Values from experiment

composition & method & hardness [GPa] \\
\hline
Ti0.6Zr0.4N (film, arc ion plated) & experiment & 32 \\
Fe3Mo3C (M6C, face-centred cubic, 298 K) & experiment & 13.2 \\
GaN ((0001) face) & experiment & 10.2 \\
Yb2Si2O7 (literature intrinsic value) & experiment & 7.3 \\
Si ((111) face) & experiment & 12 \\
Si (uncoated optical substrate) & experiment & 12.1 \\
Al2O3 (R-3c, corundum) & experiment & 21 \\
TiN (film, single-layer coating) & experiment & 21 \\